Reported measurements

Si (for Co, 973 K) | measured | solid solubility 4e+11 per cm³
Si (maximum equilibrium (retrograde) solubility, for Sn) | measured | solid solubility 4.5e+19 per cm³
Ge (for Ni, 1073 K) | measured | solid solubility 3.3e+15 per cm³
CdTe (maximum, near-maximum Cd vapour pressure, for Cu, 973 K) | measured | solid solubility 1e+20 per cm³
Si (maximum, for As) | measured | solid solubility 2e+21 per cm³
Si (maximum, for Au, 1373 to 1573 K) | measured | solid solubility 1e+17 per cm³
Al (film, approximate, polycrystalline film, for Si, 773 K) | measured | solid solubility 3e+20 per cm³
PbS (maximum, excess Pb over stoichiometry, for Pb, 1363 K) | measured | solid solubility 1.6e+19 per cm³
SiC (for B) | measured | solid solubility 2e+19 per cm³
InAs (Zn and S co-doped, Zn/S = 1:1, for Zn + S, 1173 K) | measured | solid solubility 2.2e+21 per cm³
SiC (solubility limit, for B) | measured | solid solubility 2e+19 per cm³
Ge (maximum, for As, 1073 K) | measured | solid solubility 7e+19 per cm³
SiC (maximum, for N) | measured | solid solubility 2e+20 per cm³
Si (for Se, 1473 K) | measured | solid solubility 7e+16 per cm³
SiC (P63mc, (0001) face, 6H, silicon face, for Al, 2498 K) | measured | solid solubility 8e+20 per cm³
SiC (growth on (0001) face, for B, 2573 K) | measured | solid solubility 1.5e+20 per cm³